SeTh has a band gap of 0 eV. It is a metal.

Pt5Th is metallic, so its band gap is 0 eV.